## Ag2S (acanthite, 298 K)
Experimental results
heat capacity: 75 J/(mol K)

## Al (293 K)
Experimental results
heat capacity: 24 J/(mol K)

## PbSiO3 (298 K)
Experimental results
heat capacity: 90 J/(mol K)

## ZnSO4 (from polynomial fit against temperature, 298 K)
Experimental results
heat capacity: 97 J/(mol K)

## CuSO4 (298.15 K)
Experimental results
heat capacity: 98 J/(mol K)

## Fe(OH)3
Experimental results
heat capacity: 93 J/(mol K)

## MnMoO4 (C2/m, 298 K)
Experimental results
heat capacity: 124 J/(mol K)

## Mg (mean over 0-100 °C, 273 to 373 K)
Experimental results
heat capacity: 25 J/(mol K)

## CoF2 (P42/mnm, rutile, 298 K)
Experimental results
heat capacity: 69 J/(mol K)

## Te (288 to 373 K)
Experimental results
heat capacity: 25 J/(mol K)

## MgO (periclase, 298 K)
Experimental results
heat capacity: 37 J/(mol K)

## FeSi (298 K)
Experimental results
heat capacity: 49 J/(mol K)

## Fe2SiO4 (295.2 K)
Experimental results
heat capacity: 132 J/(mol K)

## Cd (273 K)
Experimental results
heat capacity: 26 J/(mol K)

## C (graphite, approximate, 293 K)
Experimental results
heat capacity: 8.5 J/(mol K)

## PbBr2 (298 K)
Experimental results
heat capacity: 81 J/(mol K)